| composition | activation energy of diffusion [kJ/mol], experimental |
|---|---|
| Fe0.927Cr0.073 (for Fe, 923 to 1073 K) | 309 |